Laboratory data

V (Im-3m, bcc, for V) by measurement -> diffusion prefactor D0 0.36 cm²/s
Ag (for In, 773 to 1173 K) by measurement -> diffusion prefactor D0 0.41 cm²/s
Mo (for Mo) by measurement -> diffusion prefactor D0 0.5 cm²/s
Ti (Im-3m, β, for Sn, 1673 to 1923 K) by measurement -> diffusion prefactor D0 0.03 cm²/s
Mo0.05Pd0.95 (chemical interdiffusion, for Mo, 1273 to 1873 K) by measurement -> diffusion prefactor D0 0.14 cm²/s
Th (Fm-3m, polycrystal, α, for Pa, 1043 to 1183 K) by measurement -> diffusion prefactor D0 126 cm²/s
Si (near-surface region, high Au concentration, dissociative diffusion, for Au, 1223 to 1373 K) by measurement -> diffusion prefactor D0 0.00035 cm²/s
TiO2 (P42/mnm, powder, rutile, extrinsic, 100-200 ppm Al2O3, average over axes, for O) by measurement -> diffusion prefactor D0 0.002 cm²/s
Tl (P63/mmc, hcp, for Tl, along a) by measurement -> diffusion prefactor D0 0.4 cm²/s
Co2SiO4 (Pnma, olivine, at unit SiO2 activity, for Si) by measurement -> diffusion prefactor D0 0.06 cm²/s
C (for C, 2273 to 2473 K) by measurement -> diffusion prefactor D0 5 cm²/s
SiO2 (amorphous, film, excess Si implanted in thermal oxide, for Si, 1323 to 1423 K) by measurement -> diffusion prefactor D0 1.378 cm²/s
Rb (for Rb, 250 to 313 K) by measurement -> diffusion prefactor D0 0.23 cm²/s
Ti (β, for Ti) by measurement -> diffusion prefactor D0 0.0019 cm²/s
NaAl11O17 (β-alumina, for Na, in the basal plane, 473 to 673 K) by measurement -> diffusion prefactor D0 0.00024 cm²/s
C (graphite, for Ni, along c, 1023 to 1333 K) by measurement -> diffusion prefactor D0 2.2 cm²/s